Values from experiment

According to lab measurements, Si (at 520 nm, phase in Al alloys) has a refractive index of 4.3. According to lab measurements, GaSe (at 10600 nm, in the basal plane, 293 K) has a refractive index of 2.81. According to lab measurements, MnSiF6(H2O)6 (at 656 nm, along c) has a refractive index of 1.3721. According to lab measurements, SnO2 (at 589 nm, cassiterite, natural crystal, along c) has a refractive index of 2.0934. According to lab measurements, SrCl2(H2O)6 (at 589 nm) has a refractive index of 1.5364. According to lab measurements, Mg1.575Fe5.425Si8O22(OH)2 (at 589 nm, cummingtonite, monoclinic, middle principal value) has a refractive index of 1.684. In the laboratory, BaTiO3 (tetragonal (point group 4mm), in the basal plane) shows a refractive index of 2.437. In the laboratory, AgGaS2 (I-42d, at 10000 nm, along c) shows a refractive index of 2.3012. In the laboratory, Mg1.750Fe0.250SiO4 (Pnma, at 589 nm, olivine, natural crystal, Fe includes minor Mn, greatest principal value) shows a refractive index of 1.6921. In the laboratory, LaF3 (film, at 550 nm) shows a refractive index of 1.55. In the laboratory, BeAl2O4 (Pnma, at 700 nm, chrysoberyl, Cr-doped (alexandrite), middle principal value) shows a refractive index of 1.7381. In the laboratory, NH4ClO4 (at 589 nm, orthorhombic, greatest principal value) shows a refractive index of 1.4881. In the laboratory, Na1.5Mg2Al5.5Si30.5O72(H2O)18 (at 589 nm, ferrierite, least principal value) shows a refractive index of 1.478. According to lab measurements, NaCe(SO4)2 (at 589 nm, greatest principal value) has a refractive index of 1.69. According to lab measurements, Be3Al2Si6O18 (at 589 nm, beryl, natural deep violet-red gem, Utah, along c) has a refractive index of 1.568. In the laboratory, Ge (Fd-3m, at 1870 nm, diamond) shows a refractive index of 4.